According to lab measurements, Mg (at 589 nm) has a reflectance of 92.9 %.

According to lab measurements, Ni (at 357 nm, mainly polished surfaces, 298 K) has a reflectance of 49 %.

According to lab measurements, UO2 (at 647 nm, 2000 K) has a reflectance of 16.3 %.

In the laboratory, Ir (polycrystal, at 302 nm, fcc, polished) shows a reflectance of 58.7 %.

In the laboratory, Ni (film, at 260 nm, freshly evaporated) shows a reflectance of 38 %.

According to lab measurements, Ag (film, at 10000 nm, evaporated film) has a reflectance of 98.9 %.

In the laboratory, Ni (at 400 nm, thick layer) shows a reflectance of 53 %.

In the laboratory, W (at 1000 nm) shows a reflectance of 57.6 %.

In the laboratory, Cu2S (at 700 nm, chalcocite (monoclinic, pseudo-orthorhombic)) shows a reflectance of 27.1 %.

According to lab measurements, NiSe (at 580 nm, mäkinenite, R1, polished section) has a reflectance of 53.2 %.

In the laboratory, Cu3SbSe4 (I-42m, at 640 nm, permingeatite, R1, polished section of natural mineral) shows a reflectance of 24.7 %.

According to lab measurements, Bi (at 370 nm, native bismuth, unpolarised, mean of many mineral grains) has a reflectance of 48.1 %.

In the laboratory, Ag2Te (P21/c, at 640 nm, hessite, R2 polarisation) shows a reflectance of 43 %.

According to lab measurements, ThO2 (at 29900 nm, reststrahlen peak maximum, 298 K) has a reflectance of 97 %.

According to lab measurements, NiAs (at 1000 nm, nickeline, unpolarised light, mean of many measurements, polished natural mineral) has a reflectance of 71 %.

According to lab measurements, NiAs (at 546 nm, niccolite, approximate, in air, maximum over crystal orientations) has a reflectance of 52 %.